{"formula": "NaF", "source": "measured", "zone-centre TO phonon [cm⁻¹]": 238.9}